Laboratory data

composition	formation enthalpy (experimental) [kJ/mol]
MgAl2O4 (Fd-3m, spinel)	-2307.8
Ag9GaS6 (298 K)	-393.9
As2O3 (298 K)	-654.82
BeI2(NH3)13 (298.15 K)	-1583.2
Mg3Si4O10(OH)2 (talc, 298.15 K)	-5921
Mg4Si6O15(OH)2(H2O)6 (sepiolite, 298.15 K)	-10117
CaB2O4 (298 K)	-2077
PbO (Pbcm, massicot, 298.15 K)	-218.1
BaH2 (orthorhombic, 298 K)	-171.2
Fe0.947O (298 K)	-264
CsCl (Pm-3m, B2, 298 K)	-432.9
Na2SiO3 (amorphous, glass, 298.16 K)	-1507
NiO (cubic, 298 K)	-239.7
PbCrO4 (298.15 K)	-930.9
WOF4 (298 K)	-1414.5
Ca3Al2Si3O12 (grossularite, 298 K)	-6646
TaC (fcc, 298 K)	-150.7
BaSe (re-evaluated early data, 298.15 K)	-378.7
B2O3 (298 K)	-1278.6
InI3 (monoclinic, 298 K)	-234.7
ZnO (298 K)	-349.4
CuSbS2 (298 K)	-119
NbO2 (tetragonal, 298 K)	-807
La2O3 (A-type hexagonal)	-1793.7